Reported measurements

Ta2O5 (β) by measurement -> density 8.3 g/cm³
Pu2O3 (hexagonal) by measurement -> density 11.47 g/cm³
Al2O3 (δ) by measurement -> density 3.65 g/cm³
NaAlSi3O8 (albite, specific gravity) by measurement -> density 2.62 g/cm³
Al2Si2O5(OH)4 (kaolinite, specific gravity of mineral) by measurement -> density 2.62 g/cm³
Be3Al2Si6O18 (P6/mcc, beryl, natural emerald, Muzo, Colombia, mean) by measurement -> density 2.7 g/cm³
CdI2 (hexagonal) by measurement -> density 5.67 g/cm³
Cu3AsSe4 (298 K) by measurement -> density 5.74 g/cm³
USi3 by measurement -> density 8.12 g/cm³
Mn13.09Pd63.91P23 (amorphous) by measurement -> density 9.36 g/cm³
SiC (β, whisker) by measurement -> density 3.19 g/cm³
Ce (293 K) by measurement -> density 6.71 g/cm³
V2O5 (orthorhombic) by measurement -> density 3.4 g/cm³
Na3SbS4(H2O)9 (298 K) by measurement -> density 1.806 g/cm³
FeAl2(PO4)2(OH)3(H2O)7 (sigloite) by measurement -> density 2.35 g/cm³
La (P63/mmc, α, double c.p.h., 293 K) by measurement -> density 6.18 g/cm³
Se (hexagonal, 293 K) by measurement -> density 4.819 g/cm³
Ca2(BN2)Cl (orthorhombic, from X-ray cell) by measurement -> density 2.523 g/cm³
Co (polycrystal, powder-rolled high-purity strip) by measurement -> density 8.85 g/cm³
PbO (P4/nmm, litharge) by measurement -> density 9.355 g/cm³
Na4XeO6(H2O)6 (orthorhombic) by measurement -> density 2.59 g/cm³
SnO2 (cassiterite, specific gravity of natural mineral, rounded) by measurement -> density 7 g/cm³
Na2B(OH)4Cl (P4/nmm, teepleite) by measurement -> density 2.076 g/cm³
ThB4 (given as specific gravity) by measurement -> density 8.5 g/cm³
SrSi2 (cubic) by measurement -> density 3.35 g/cm³
BiI3 (hexagonal, 298 K) by measurement -> density 5.8 g/cm³
Sn (β (white tin)) by measurement -> density 7.31 g/cm³
HgS (black (metacinnabar)) by measurement -> density 7.67 g/cm³
Co84.4P15.6 (amorphous, electrodeposited foil) by measurement -> density 7.9 g/cm³
Mg2SiO4 (forsterite) by measurement -> density 3.3 g/cm³
Ca0.15Fe0.85SiO3 (pyroxferroite, specific gravity of mineral) by measurement -> density 3.7 g/cm³
N2 (cubic, 4.35 K) by measurement -> density 1.035 g/cm³